The valence and conduction bands of HgIn2Te4 are separated by 0.86 eV.

The conduction band of diindium trioxide (In2O3) lies 2.8 eV above its valence band.